Experimental results

According to lab measurements, Si (donor 0/+, interstitial Cr paired with B, for Cr-B pair) has a defect level above the valence band of 0.28 eV.

According to lab measurements, GaAs (hole trap, thermal activation energy, Fe-doped substrate, for Fe) has a defect level above the valence band of 0.52 eV.

According to lab measurements, Si (acceptor, hole trap H1, n-type Czochralski, for carbon-oxygen-hydrogen complex) has a defect level above the valence band of 0.38 eV.

In the laboratory, GaAs (deep acceptor, Ga site, for Fe) shows a defect level above the valence band of 0.52 eV.

According to lab measurements, GaAs (for Ga vacancy) has a defect level above the valence band of 0.042 eV.

In the laboratory, InSb (F-43m, zincblende, acceptor, Cu-, for Cu) shows a defect level above the valence band of 0.056 eV.

In the laboratory, ZnS (acceptor, approximate, for Cu) shows a defect level above the valence band of 1.3 eV.

In the laboratory, GaAs (acceptor, for Li) shows a defect level above the valence band of 0.025 eV.

According to lab measurements, Si (irradiated pure Si, for vacancy-boron complex) has a defect level above the valence band of 0.45 eV.

In the laboratory, Ge (acceptor, deep level, for Cu) shows a defect level above the valence band of 0.33 eV.

In the laboratory, Si (donor, configuration 2, metastable at room temperature, for Fe-Ga pair) shows a defect level above the valence band of 0.14 eV.

In the laboratory, InP (single acceptor (0/-), for Cr) shows a defect level above the valence band of 0.94 eV.